Reported measurements

compound & method & unit cell \\
\hline
Sr2.84(UO2)8O8(OH)6(H2O)2 (Sr-curite) & experiment & a = 12.31 Å, b = 12.96 Å, c = 8.4 Å \\